Laboratory data

| formula | formation enthalpy [kJ/mol], measured |
|---|---|
| Mn3(PO4)2 (298 K) | -3066 |
| TiBr4 | -620 |
| U(SO4)2(H2O)8 (298.15 K) | -4662.6 |
| SbF3(NH3) | -1010 |
| NH4Cl (solid, 298.15 K) | -314.55 |
| K2FeO4 | -1027 |
| La(OH)3 | -1415.5 |
| Cr2N (298 K) | -125.52 |
| ZrBr3 | -632 |
| TiC (298 K) | -186 |
| KClO3 (298.15 K) | -397.73 |
| Al2Si2O5(OH)4 (kaolinite, 298.15 K) | -4119 |
| H2SeO3 (298 K) | -524.72 |
| NaOCN (298.15 K) | -400 |
| VN (cubic, 298 K) | -218 |
| Na2Te (cubic, 298 K) | -353 |
| AsS (realgar (α), 298 K) | -36.4 |
| Al2Se3 (298.15 K) | -532 |
| XeF6 (solid, 298 K) | -338 |
| ZnI2 (298 K) | -208 |
| Cr23C6 | -364.84 |
| SiO2 (298 K) | -908.3 |
| Hg2Br2 (tetragonal) | -207 |
| Sm2O3 (298 K) | -1833 |